- Sc2O3 (film): static permittivity (experimental) 14
- Ca0.4Li0.3Nd0.3TiO3 (ceramic, perovskite, microwave frequency): static permittivity (experimental) 113